compound, source, refractive index
"Be3Al2Si6O18 (at 589 nm, beryl, aquamarine variety, average, along c)", experimental, 1.575